Li4Al4Si7O22 (high-temperature quartz type (β-eucryptite type) solid solution, hexagonal cell with doubled c axis) by measurement -> unit cell a = 5.22 Å, c = 11.14 Å
Ti0.9761Ru0.0239 (α'' martensite (orthorhombic), metastable, quenched) by measurement -> unit cell a = 3.015 Å, b = 4.981 Å, c = 4.666 Å
VO2 (VO2(B)) by measurement -> unit cell a = 12.03 Å, b = 3.693 Å, c = 6.42 Å
La2AlO3N (I4/mmm) by measurement -> unit cell a = 3.789 Å, c = 12.827 Å
YbSi by measurement -> unit cell a = 4.19 Å, c = 3.77 Å
Ag2BaGeSe4 (orthorhombic) by measurement -> unit cell b = 7.263 Å
Al2Si2O5(OH)4 (kaolinite, triclinic) by measurement -> unit cell a = 5.13 Å, b = 8.89 Å
Tb4Ir7Ge6 (Im-3m, U4Re7Si6 type) by measurement -> unit cell a = 8.345 Å
Sr2Fe0.97V0.03MoO6 (I4/m, powder, tetragonal double perovskite, 300 K) by measurement -> unit cell a = 5.572 Å, c = 7.899 Å
Tl4SnTe3 (tetragonal) by measurement -> unit cell a = 8.819 Å
Cu0.5Co0.5Fe1.99La0.01O4 (Fd-3m, powder, spinel) by measurement -> unit cell a = 8.39 Å
TiOBr by measurement -> unit cell a = 3.785 Å, b = 3.485 Å, c = 8.525 Å
CaMn0.5Ta0.5O3 (monoclinic perovskite) by measurement -> unit cell a = 3.9 Å, b = 3.87 Å, c = 3.9 Å
ThB4 (P4/mbm, D1e) by measurement -> unit cell a = 7.26 Å, c = 4.11 Å
ZrH1.93 (ε, face-centred tetragonal cell, in two-phase Zr-Y hydride, 298 K) by measurement -> unit cell c = 4.452 Å
Zn2InTe3Cl (cubic) by measurement -> unit cell a = 6.115 Å
CoIn2S4 (Fd-3m, spinel) by measurement -> unit cell a = 10.646 Å
K2PbCo(NO2)6 (J2_1 or related structure) by measurement -> unit cell a = 10.4 Å
Nb2C (β, hexagonal) by measurement -> unit cell c = 4.958 Å
Al3Cu (θ'' tetragonal) by measurement -> unit cell a = 4.04 Å, c = 7.68 Å
Os2Si3 (orthorhombic) by measurement -> unit cell a = 11.124 Å, b = 8.932 Å, c = 5.57 Å
Ni3Sn (P63/mmc, LT, Mg3Cd type) by measurement -> unit cell c = 4.249 Å
Hf0.969Zr0.031 (high-temperature phase, not the room-temperature hexagonal form, 2323 K) by measurement -> unit cell a = 3.616 Å
BaBe2Si2O7 (barylite, Pna2_1 setting) by measurement -> unit cell a = 9.79 Å, b = 4.63 Å, c = 11.65 Å